{"formula": "Ga2PbGeS6 (orthorhombic)", "source": "experimental", "unit cell": "c = 11.593 Å"}
{"formula": "Cu2CdSiTe4 (tetragonal)", "source": "experimental", "unit cell": "a = 6.11 Å"}
{"formula": "PtS (tetragonal)", "source": "experimental", "unit cell": "a = 3.47 Å, c = 6.109 Å"}
{"formula": "Cl (orthorhombic)", "source": "experimental", "unit cell": "a = 6.24 Å, b = 8.26 Å, c = 4.48 Å"}